Band gap
- Ga0.25Al0.75As: 2.0 eV
- lithium gallium oxide (LiGaO2): 5.6 eV